Reported measurements

Ge (n-type, with Al, 300 K) by measurement -> Schottky barrier for electrons 0.48 eV
SiC (P63mc, (0001) face, 4H, n-type, Si face, with Ni, 300 K) by measurement -> Schottky barrier for electrons 1.62 eV